Laboratory data

Measurements on Al (purity at least 99.9%, 70 K) yield a thermal conductivity of 5 W/(cm K).